Measured properties

## ZnTe (bulk sample)
Lab-measured results
Young's modulus: 61.3 GPa